Laboratory data

composition, source, unit cell
"AuCu (tetragonal, pseudo-cubic cell, 4 atoms)", measured, a = 3.98 Å
"MnVO3 (orthorhombic perovskite, phase II, high-pressure phase, above 45 kbar)", measured, "a = 5.106 Å, b = 5.265 Å, c = 7.387 Å"
"Fe2O3 (P41212, maghemite (gamma), tetragonal)", measured, "a = 8.35 Å, c = 25 Å"
Al6(AsO4)3(OH)9(H2O)13 (penberthycroftite), measured, "a = 7.753 Å, b = 24.679 Å, c = 15.679 Å"
NaNO2 (body-centered orthorhombic), measured, "a = 3.55 Å, b = 5.56 Å"
"PbO (yellow, orthorhombic)", measured, "a = 5.48 Å, b = 4.74 Å, c = 5.88 Å"
Cu(N3)2, measured, "a = 13.454 Å, b = 3.079 Å, c = 9.084 Å"
"CoS (P63/mmc, NiAs type)", measured, "a = 3.367 Å, c = 5.16 Å"